Experimental results

Be3Al2Si6O18 (beryl) | measured | unit cell a = 9.19 Å, c = 9.19 Å
PbMoO4 (scheelite type) | measured | unit cell a = 5.42 Å, c = 12.1 Å
Ag3YCl6 (R-3, Na3GdCl6 type) | measured | unit cell a = 6.87 Å, c = 18.3 Å
NH4I (Fm-3m, NaCl structure (modification I), 295 K) | measured | unit cell a = 7.26 Å
CaTiO3 (perovskite, pseudocubic cell, approximate) | measured | unit cell a = 3.82 Å
ZnO (P63mc, film, wurtzite, sol-gel, annealed at 500 C) | measured | unit cell a = 3.24 Å, c = 5.2 Å
SnO2 (cassiterite) | measured | unit cell a = 4.74 Å, c = 3.19 Å
CuI (F-43m, zincblende) | measured | unit cell a = 6.06 Å
Tb2Co7B3 (P6/mmm, 298 K) | measured | unit cell a = 5.06 Å
Fe3GeC0.45 (cubic, fcc metal sublattice with interstitial C) | measured | unit cell a = 3.66 Å
GaAsO4 (trigonal, quartz form) | measured | unit cell a = 5 Å, c = 11.39 Å
CeO1.522 (P-3m1, A-type hexagonal) | measured | unit cell a = 3.89 Å, c = 6.05 Å